Reported measurements

Mo (sublimation enthalpy at 298 K, 298 K) by measurement -> cohesive energy 658.7 kJ/mol
Fe (heat of atomization) by measurement -> cohesive energy 418 kJ/mol
W (sublimation enthalpy at 298.15 K, 298 K) by measurement -> cohesive energy 851 kJ/mol
Cu (heat of sublimation at 25 C, 298 K) by measurement -> cohesive energy 338 kJ/mol
Y (enthalpy of atomisation at 298 K, 298 K) by measurement -> cohesive energy 421 kJ/mol
CuCl by measurement -> cohesive energy 596 kJ/mol
Th (atomisation enthalpy at 298 K, from standard state, 298 K) by measurement -> cohesive energy 575.3 kJ/mol
Tb (standard enthalpy of atomization) by measurement -> cohesive energy 389 kJ/mol
B (enthalpy of atomization at 298 K, 298 K) by measurement -> cohesive energy 590 kJ/mol
Ta (bcc, heat of atomization at 298 K, 298 K) by measurement -> cohesive energy 781 kJ/mol
Sb (atomisation enthalpy at 298 K, from standard state, 298 K) by measurement -> cohesive energy 264 kJ/mol
W (enthalpy of sublimation at 25 C, 298 K) by measurement -> cohesive energy 847.8 kJ/mol
Eu (sublimation enthalpy) by measurement -> cohesive energy 175 kJ/mol
Ar (solid, latent heat of sublimation) by measurement -> cohesive energy 7.8 kJ/mol
Ga (standard enthalpy of atomization, 298 K) by measurement -> cohesive energy 277 kJ/mol
Ho (sublimation (atomisation) enthalpy) by measurement -> cohesive energy 303 kJ/mol
Be (atomization enthalpy at 25 C, 298 K) by measurement -> cohesive energy 324 kJ/mol
In (standard atomisation enthalpy) by measurement -> cohesive energy 244 kJ/mol
K (atomisation enthalpy at 298 K, 298 K) by measurement -> cohesive energy 89 kJ/mol
Zn (standard enthalpy of atomization, 298 K) by measurement -> cohesive energy 130 kJ/mol
Au (enthalpy of atomization at 298 K, from standard state, 298 K) by measurement -> cohesive energy 368.2 kJ/mol
Pd (enthalpy of atomization at room temperature, 298 K) by measurement -> cohesive energy 377 kJ/mol
Be (atomisation enthalpy) by measurement -> cohesive energy 324 kJ/mol
SnCl2 (enthalpy at 298 K, per formula unit, 298.15 K) by measurement -> cohesive energy 870.6 kJ/mol
Ni (atomisation enthalpy at 298 K, from standard state, 298 K) by measurement -> cohesive energy 430.1 kJ/mol
Lu (enthalpy of atomization at 298.15 K, 298.15 K) by measurement -> cohesive energy 427.6 kJ/mol
B (standard enthalpy of atomisation from standard state, not 0 K) by measurement -> cohesive energy 560 kJ/mol
Re (sublimation enthalpy to atoms at 298 K, 298 K) by measurement -> cohesive energy 774 kJ/mol
Tc (atomization enthalpy at 0 K, 0 K) by measurement -> cohesive energy 688 kJ/mol
Ru (enthalpy of formation of monatomic gas at 298 K, 298 K) by measurement -> cohesive energy 656.8 kJ/mol
Sc (atomization enthalpy at 298 K, 298 K) by measurement -> cohesive energy 377.9 kJ/mol
CuS (298 K) by measurement -> cohesive energy 670.2 kJ/mol